- AuPb2BiTe2S3 (buckhornite, calculated from X-ray cell): density (measured) 8.3 g/cm³
- Fe2P (300 K): density (measured) 6.8 g/cm³
- Fe8.84S10 (C2, pyrrhotite-5C, X-ray density, 100 K): density (measured) 4.6 g/cm³
- Ni (given as specific gravity): density (measured) 8.9 g/cm³
- LiGeCrO4 (Fd-3m, spinel): density (measured) 4.7 g/cm³
- SrI2: density (measured) 4.4 g/cm³
- ZrSiO4 (I41/amd, zircon, 298 K): density (measured) 4.6 g/cm³
- CaY2S4 (Pnma, Yb3S4 type, low-temperature modification): density (measured) 3.5 g/cm³